Measurements on Si (level E55, fast-diffusing, for Hf) yield a defect level below the conduction band of 0.09 eV.
Measurements on Si (donor, off-center substitutional, for N) yield a defect level below the conduction band of 0.19 eV.
By experiment, one obtains for GaN (donor, irradiated n-type, for N vacancy) a defect level below the conduction band of 0.06 eV.
By experiment, one obtains for NaF (thermal ionization energy of F' centre, from thermal lifetime, for F' centre (anion vacancy with two electrons)) a defect level below the conduction band of 0.72 eV.
Measurements on SiC (4H, acceptor, Z1- level of Z1/2, activation energy, for C vacancy) yield a defect level below the conduction band of 0.67 eV.
Measurements on Si (acceptor, -/0, for VOH (vacancy-oxygen-hydrogen)) yield a defect level below the conduction band of 0.31 eV.
By experiment, one obtains for Si (double donor, singly ionized state, isolated substitutional, for S) a defect level below the conduction band of 0.61 eV.
By experiment, one obtains for Si (substitutional, double acceptor (-/2-), DLTS activation energy, for Cu) a defect level below the conduction band of 0.17 eV.
Measurements on SiO2 (amorphous, film, electron trap (acceptor), peak of broad distribution, for O vacancy) yield a defect level below the conduction band of 1 eV.
Measurements on Si (double donor, neutral charge state Te0, substitutional, for Te) yield a defect level below the conduction band of 0.2 eV.
Measurements on C (Fd-3m, diamond, donor, substitutional, thermal ionisation energy, for N) yield a defect level below the conduction band of 1.7 eV.
By experiment, one obtains for SiC (P63mc, 4H, charge transition (+1/0), irradiated, for carbon vacancy-carbon antisite pair) a defect level below the conduction band of 1.1 eV.
By experiment, one obtains for GaAs (E2, 0/- transition, irradiation-induced, for As vacancy) a defect level below the conduction band of 0.14 eV.
By experiment, one obtains for Ga2O3 (film, β, donor, in Si-doped film, for oxygen vacancy) a defect level below the conduction band of 1.4 eV.
By experiment, one obtains for C (Fd-3m, diamond, donor, approximate, for nitrogen A aggregate) a defect level below the conduction band of 4 eV.
By experiment, one obtains for Si (charge transition (--/-), for divacancy) a defect level below the conduction band of 0.24 eV.
Measurements on SiC (P63mc, 4H, donor, V4+/V5+, Si site, optical energy, for V) yield a defect level below the conduction band of 1.7 eV.
Measurements on Si (for Au-Au pair) yield a defect level below the conduction band of 0.44 eV.
By experiment, one obtains for Si (donor (+/0), bond-centre site, for H) a defect level below the conduction band of 0.2 eV.
Measurements on Ge (third level of triple acceptor, for Ag) yield a defect level below the conduction band of 0.09 eV.
Measurements on Si (quenched, float zone, for Mn) yield a defect level below the conduction band of 0.11 eV.
Measurements on GaN (P63mc, wurtzite, donor, minimum ionisation energy, for Si) yield a defect level below the conduction band of 0.02 eV.
Measurements on Si (donor, PtH-related, for Pt-H complex) yield a defect level below the conduction band of 0.5 eV.
Measurements on Si (acceptor, charge transition =/-, for divacancy) yield a defect level below the conduction band of 0.24 eV.